## CaCO3 (R-3c, calcite, in the basal plane, 273.2 K)
Experimental results
thermal conductivity: 0.0466 W/(cm K)

## CdTe (120 K)
Experimental results
thermal conductivity: 0.24 W/(cm K)

## Al2O3 (R-3c, corundum, along c)
Experimental results
thermal conductivity: 0.35 W/(cm K)

## Pt (373.2 K)
Experimental results
thermal conductivity: 0.717 W/(cm K)

## Y3Al5O12 (269 K)
Experimental results
thermal conductivity: 0.142 W/(cm K)

## Si (doped, resistivity 0.0020 ohm cm)
Experimental results
thermal conductivity: 1.133 W/(cm K)

## Al2O3 (R-3c, corundum, along a, 394 K)
Experimental results
thermal conductivity: 0.239 W/(cm K)

## Ag2Te
Experimental results
thermal conductivity: 0.018 W/(cm K)

## GaAs (solid near its melting point)
Experimental results
thermal conductivity: 0.07 W/(cm K)

## W (high-purity specimen, 300 K)
Experimental results
thermal conductivity: 1.74 W/(cm K)

## Fe (low-temperature maximum of pure metal, 20 K)
Experimental results
thermal conductivity: 9.97 W/(cm K)

## Al2O3 (R-3c, ceramic, corundum, 99.9% pure, 15-45 um grains, 373 K)
Experimental results
thermal conductivity: 0.28 W/(cm K)